| composition | spontaneous polarisation [μC/cm²], experimental |
|---|---|
| BaTiO3 (P4mm, tetragonal, along c, 298 K) | 26 |
| PbZr0.4Ti0.6O3 (film, remanent, zero field, epitaxial film on SrTiO3 (100), along c) | 66 |
| LiNbO3 (along c, 298 K) | 70 |
| KNbO3 | 37 |
| (NH4)2SO4 (213 K) | 0.45 |